## CuFeS2 (I-42d, tetragonal)
Measured results
Néel temperature: 550 °C

## BiFeO3 (R3c, rhombohedrally distorted perovskite, approximate)
Measured results
Néel temperature: 370 °C